Laboratory data

Pb2SiO4 (crystalline, 298.16 K) | measured | formation enthalpy -1309 kJ/mol
CrB (298.15 K) | measured | formation enthalpy -75.3 kJ/mol
TiC (298 K) | measured | formation enthalpy -185 kJ/mol
Mn2O3 | measured | formation enthalpy -931 kJ/mol
CaS (298 K) | measured | formation enthalpy -460.2 kJ/mol
CdO | measured | formation enthalpy -258.2 kJ/mol
(Hg2N)2O (298 K) | measured | formation enthalpy 318.8 kJ/mol
HClO4(H2O) (solid) | measured | formation enthalpy -382 kJ/mol
K2TiBr6 | measured | formation enthalpy -1493 kJ/mol
Bi2Te3 (hexagonal, 298 K) | measured | formation enthalpy -78.7 kJ/mol
CuO (298.15 K) | measured | formation enthalpy -156 kJ/mol
CaO (rock-salt, 298 K) | measured | formation enthalpy -634.3 kJ/mol
NaH (Fm-3m, rock salt (B1), 298 K) | measured | formation enthalpy -56.9 kJ/mol
CoO | measured | formation enthalpy -230.96 kJ/mol
KO2 (298 K) | measured | formation enthalpy -284.93 kJ/mol
UB12 (298 K) | measured | formation enthalpy -433.2 kJ/mol